Measured properties

Li (Im-3m, bcc, 298 K) | lab-measured | elastic constant C12 11.3 GPa
BaF2 (Fm-3m, C1, 300 K) | lab-measured | elastic constant C12 41.6 GPa
InP (F-43m, film, zinc-blende, epitaxial film about 1 um thick on InP) | lab-measured | elastic constant C12 56.2 GPa
W (cubic, 297 K) | lab-measured | elastic constant C12 204.37 GPa
C (Fd-3m, diamond, isotopically pure 12C) | lab-measured | elastic constant C12 124.8 GPa
Ag0.3Zn0.7 (hcp) | lab-measured | elastic constant C12 65 GPa
Yb (Fm-3m, fcc) | lab-measured | elastic constant C12 10.4 GPa
Fe (adiabatic, 298 K) | lab-measured | elastic constant C12 135.4 GPa
Al (200 K) | lab-measured | elastic constant C12 61.3 GPa
Na0.44Ca0.56Al1.56Si2.44O8 (plagioclase, natural An56, finely twinned, treated as monoclinic, X=a Y=b Z=c*) | lab-measured | elastic constant C12 52.1 GPa
Ca3Al2Si3O12 (Ia-3d, grossular, garnet, 99 mol% grossular, 298 K) | lab-measured | elastic constant C12 91.2 GPa
AgMg (beta', 500 K) | lab-measured | elastic constant C12 53.65 GPa